{"formula": "Ba0.6Sr0.4Co0.8Fe0.2O3 (oxygen-deficient (O3-delta), may include chemical expansion, 298 to 1123 K)", "source": "experimental", "linear thermal expansion coefficient [10⁻⁶/K]": 19.6}
{"formula": "Ho (P63/mmc, hcp, 298 K)", "source": "experimental", "linear thermal expansion coefficient [10⁻⁶/K]": 11.2}
{"formula": "SiO2 (amorphous, fiber)", "source": "experimental", "linear thermal expansion coefficient [10⁻⁶/K]": 0.5}
{"formula": "Nd (P63/mmc, α, double close-packed hexagonal, along c, 297 K)", "source": "experimental", "linear thermal expansion coefficient [10⁻⁶/K]": 13.5}
{"formula": "SiO2 (high quartz, along a, 873 to 1173 K)", "source": "experimental", "linear thermal expansion coefficient [10⁻⁶/K]": -1}
{"formula": "Fe2B (body-centered tetragonal, 473 to 873 K)", "source": "experimental", "linear thermal expansion coefficient [10⁻⁶/K]": 7.65}
{"formula": "Cu (engineering-grade copper, 293 to 873 K)", "source": "experimental", "linear thermal expansion coefficient [10⁻⁶/K]": 18.6}
{"formula": "Sn (tetragonal, 294 K)", "source": "experimental", "linear thermal expansion coefficient [10⁻⁶/K]": 22.9}
{"formula": "BeO", "source": "experimental", "linear thermal expansion coefficient [10⁻⁶/K]": 8.25}
{"formula": "CaS (Fm-3m, rock salt, 298 K)", "source": "experimental", "linear thermal expansion coefficient [10⁻⁶/K]": 17}
{"formula": "ThO2 (mean, within about 25-1000 C)", "source": "experimental", "linear thermal expansion coefficient [10⁻⁶/K]": 9.4}
{"formula": "CaF2 (293 K)", "source": "experimental", "linear thermal expansion coefficient [10⁻⁶/K]": 20}
{"formula": "Cu3Sn (Cmcm, orthorhombic, 298 to 333 K)", "source": "experimental", "linear thermal expansion coefficient [10⁻⁶/K]": 19}
{"formula": "GeS2 (amorphous, 293 K)", "source": "experimental", "linear thermal expansion coefficient [10⁻⁶/K]": 14}
{"formula": "P2O5 (amorphous, glass)", "source": "experimental", "linear thermal expansion coefficient [10⁻⁶/K]": 14}
{"formula": "TiN", "source": "experimental", "linear thermal expansion coefficient [10⁻⁶/K]": 8.3}
{"formula": "La2O3 (1200 K)", "source": "experimental", "linear thermal expansion coefficient [10⁻⁶/K]": 16.3}
{"formula": "Nb2C (along c)", "source": "experimental", "linear thermal expansion coefficient [10⁻⁶/K]": 8.7}
{"formula": "TiO2 (I41/amd, polycrystal, anatase)", "source": "experimental", "linear thermal expansion coefficient [10⁻⁶/K]": 10.2}
{"formula": "Er2(WO4)3 (orthorhombic, along b, 473 to 1073 K)", "source": "experimental", "linear thermal expansion coefficient [10⁻⁶/K]": -3.35}
{"formula": "Th (800 K)", "source": "experimental", "linear thermal expansion coefficient [10⁻⁶/K]": 14.8}
{"formula": "Al2TiO5 (orthorhombic, average over crystal axes, 298 to 1273 K)", "source": "experimental", "linear thermal expansion coefficient [10⁻⁶/K]": 10.1}
{"formula": "Sn (along c, 20 K)", "source": "experimental", "linear thermal expansion coefficient [10⁻⁶/K]": 8.4}
{"formula": "Mg2TiO4 (Fd-3m, powder, qandilite, 25 C term of polynomial fit to lattice parameters over 25-890 C, 298 K)", "source": "experimental", "linear thermal expansion coefficient [10⁻⁶/K]": 9.2}